Researchers measured Si (cubic, 300 K) and found that its thermal conductivity is 1.3 W/(cm K). When AlSb (300 K) is measured, the thermal conductivity is 0.57 W/(cm K). Researchers measured As2Te3 and found that its thermal conductivity is 0.02 W/(cm K). Researchers measured Ti (573 K) and found that its thermal conductivity is 0.2 W/(cm K).